As measured, InN (F-43m, film, 3.8e+19 carriers per cm³, zincblende) is found to have a zone-centre TO phonon of 470 cm⁻¹.